As measured, SrCO3 (at 589 nm, orthorhombic, greatest principal value) is found to have a refractive index of 1.67.
LiYF4 (tetragonal, average index) was studied experimentally, and its refractive index equals 1.46.
Pb3MgNb2O9 (perovskite) was studied experimentally, and its refractive index equals 2.56.
NH4H2PO4 (at 347 nm, in the basal plane, 293 K) was studied experimentally, and its refractive index equals 1.55.
As measured, NaHSO3 (at 589 nm, least principal value, 298 K) is found to have a refractive index of 1.474.
As measured, LiNbO3 (film, at 632.8 nm, liquid phase epitaxy on Z-cut LiTaO3, in the basal plane) is found to have a refractive index of 2.288.
As measured, Na2Fe5Si8O22(OH)2 (at 589 nm, riebeckite, least principal value) is found to have a refractive index of 1.693.
As measured, HFe(SO4)2(H2O)4 (at 589 nm, rhomboclase, greatest principal value) is found to have a refractive index of 1.638.